{"formula": "La1.65Ba0.35CuO4 (ceramic, tetragonal, dilute 57Fe probe on Cu site, for Fe, 298 K)", "source": "lab-measured", "quadrupole splitting [mm/s]": 1.2}
{"formula": "FePO4 (P3121, α, approximate, magnetically ordered, below Néel temperature, for Fe)", "source": "lab-measured", "quadrupole splitting [mm/s]": 0.65}